formula	work function (measured) [eV]
Cs (Im-3m, polycrystal, bcc)	2.14